According to lab measurements, HoNi2B2C (approximate; onset of commensurate antiferromagnetic structure, incommensurate order up to 6 K) has a Néel temperature of 5 K.